Values from experiment

composition, source, heat capacity [cal/(mol K)]
Ge (300 K), measured, 5.59
KI (298 K), measured, 12.61
"HgI2 (α, constant value from heat-content data, 298 to 403 K)", measured, 18.5
NH4H2PO4 (298 K), measured, 34
Mg2TiO4 (298 K), measured, 30.72
Nb2O5 (298 K), measured, 31.58
ZrN (298.15 K), measured, 9.65
Ir (293 K), measured, 5.89
P4O10 (298 K), measured, 50.6
Fe3W2 (298 K), measured, 29.442
"Fe0.95O (wustite, 298 K)", measured, 12.43
CuF2, measured, 16.77
MnWO4 (298 K), measured, 29.7
"Fe3C (α-cementite, 298 K)", measured, 25.3
"Ag (mean between 0 and 100 C, 273 to 373 K)", measured, 6.03
B (1860s value), measured, 2.7
InSb (298 K), measured, 11.673
"SiO2 (cristobalite, 298 K)", measured, 10.74
KNO3 (293 K), measured, 22.8
"LiI(H2O) (mean over temperature range, 277 to 359 K)", measured, 23.6
"CaSO4 (soluble α, 298 K)", measured, 23.95
"Ag2S (α, 273 to 448 K)", measured, 18.8
"BeO (α, 298 K)", measured, 6.11
MnO (298 K), measured, 10.3
"U (Cmcm, alpha, orthorhombic, 300 K)", measured, 6.649
Ce2S3 (298 K), measured, 30.766
"C (graphite, 298.15 K)", measured, 2.066
(NH4)2HPO4 (298 K), measured, 43.5
"Cu3N (mean over the temperature range, 273 to 373 K)", measured, 21.68
"PbO2 (α, orthorhombic)", measured, 14.87
"As2S3 (constant value given for the range, 293 to 373 K)", measured, 25.8
SnO (298 K), measured, 10.59